Values from experiment

## Zn (Regnault 1840s value)
Lab-measured results
heat capacity: 26.14 J/(mol K)